Experimental results

compound & method & density [g/cm³] \\
\hline
TiO2 (I41/amd, anatase, listed as specific gravity) & experiment & 3.9 \\
TiO2 (I41/amd, powder, anatase, white pigment, printed as relative density) & experiment & 3.91 \\
ThS2 (Pnma, PbCl2 type) & experiment & 7.3 \\
RbH2PO4 (tetragonal, 293 K) & experiment & 2.866 \\
Mg2Al4Si5O18 (cordierite) & experiment & 2.59 \\
Br2 (solid) & experiment & 4.05 \\
Yb (Fm-3m, α, fcc, 293 K) & experiment & 6.958 \\
Rh (wrought metal) & experiment & 12.41 \\
NiAs (niccolite, hexagonal, 273 K) & experiment & 7.57 \\
Pd2Si (P-62m, Fe2P type) & experiment & 9.59 \\
PuBe13 (Fm-3c, NaZn13 type) & experiment & 4.35 \\
CdGaInS4 (trigonal, calculated from X-ray cell) & experiment & 4.455 \\
Hg2Cl2 & experiment & 7.16 \\
MnSiF6(H2O)6 & experiment & 1.9 \\
As4S3 (dimorphite) & experiment & 3.58 \\
Pb4SCl6 (orthorhombic, calculated from measured lattice parameters) & experiment & 6.1 \\
U (polycrystal, alpha, as cast, depleted uranium) & experiment & 19 \\
Sb2S3 (grey) & experiment & 4.65 \\
NaAlSi2O6 (jadeite, approximate average for gem material, from specific gravity) & experiment & 3.33 \\
SrCO3 (Pnma, strontianite) & experiment & 3.71 \\
Ca(NbO3)2 (Pbcn, fersmite) & experiment & 4.72 \\
Pb2O (amorphous) & experiment & 8.342 \\
CdS (α) & experiment & 4.82 \\
BaFeSi4O10 (gillespite) & experiment & 3.33 \\
EuAl2 & experiment & 5.098 \\
Be(OH)2 & experiment & 1.924 \\
PbCl2 (cotunnite) & experiment & 5.85 \\
Pt0.779Rh0.221 (Pt-13 wt% Rh alloy) & experiment & 19.61 \\
Al2O3 (R-3c, sapphire, given as specific gravity) & experiment & 3.98 \\
Cu0.973Sn0.027 (given as specific gravity) & experiment & 8.8 \\
Mg75Zn25 (amorphous, metallic glass) & experiment & 2.65 \\
KAlSi3O8 (K-feldspar, mineral average) & experiment & 2.57 \\